- La0.57Pr0.13Ca0.3MnO3: Curie temperature (experimental) 225 K
- Rb2CrCl4 (I4/mmm, K2NiF4 type): Curie temperature (experimental) 57 K
- BaFe0.5Re0.5O3: Curie temperature (experimental) 316 K
- CoRhFeO4 (Fd-3m, spinel): Curie temperature (experimental) 350 K
- Sr0.9Ce0.1Fe10Al2O19 (P63/mmc, M-type hexaferrite): Curie temperature (experimental) 620 K
- BaZn2Ga3Fe13O27 (W-type hexaferrite): Curie temperature (experimental) 508 K
- Pr3Tl (Pm-3m, Cu3Au type, from bulk properties): Curie temperature (experimental) 11.3 K
- La0.78Dy0.02Ca0.2MnO3: Curie temperature (experimental) 201 K
- Pr0.5Sr0.3Li0.2MnO3: Curie temperature (experimental) 290 K
- BaZnFe17O27 (W-type hexaferrite): Curie temperature (experimental) 700 K
- Mn3Ge2: Curie temperature (experimental) 300 K
- Co2MnGe (L21, approximate, some DO3 disorder): Curie temperature (experimental) 900 K